Values from experiment

- Si (intrinsic, single-negative-vacancy component, for Sb): diffusion prefactor D0 (lab-measured) 13 cm²/s
- Fe (α, chemical diffusion, 3-12 at% Si, ferromagnetic state, for Si, 673 to 873 K): diffusion prefactor D0 (lab-measured) 500 cm²/s
- CaAl2Si2O8 (anorthite, for O, 623 to 1073 K): diffusion prefactor D0 (lab-measured) 1.4e-07 cm²/s
- Ti (beta, second of two exponential terms, for Mn, 1203 to 1923 K): diffusion prefactor D0 (lab-measured) 4.3 cm²/s
- Si (intrinsic, inert ambient, for As): diffusion prefactor D0 (lab-measured) 13 cm²/s
- SiO2 (amorphous, B2O3 vapor source, N2+O2 ambient, for B): diffusion prefactor D0 (lab-measured) 7.23e-06 cm²/s
- Ti (α, for N, 1473 to 1723 K): diffusion prefactor D0 (lab-measured) 0.25 cm²/s
- Fe (Fm-3m, γ, for Fe, 1429 to 1622 K): diffusion prefactor D0 (lab-measured) 0.22 cm²/s
- Na (for Tl, 297 to 356 K): diffusion prefactor D0 (lab-measured) 0.52 cm²/s
- PbS (at minimum total pressure, for Pb, 773 to 1073 K): diffusion prefactor D0 (lab-measured) 8.6e-05 cm²/s
- NaCl (for Ni): diffusion prefactor D0 (lab-measured) 0.02 cm²/s
- GaAs (for Si, 1123 to 1323 K): diffusion prefactor D0 (lab-measured) 0.11 cm²/s
- Cu (for Cu): diffusion prefactor D0 (lab-measured) 0.36 cm²/s
- Fe0.657Mn0.343 (for Mn, 1263 to 1513 K): diffusion prefactor D0 (lab-measured) 0.073 cm²/s
- Ni0.97S (for Ni, in the basal plane, 998 to 1153 K): diffusion prefactor D0 (lab-measured) 0.0085 cm²/s
- As2S3 (amorphous, bulk part of profile, beyond 30 um depth, for Ag, 403 to 467 K): diffusion prefactor D0 (lab-measured) 0.06 cm²/s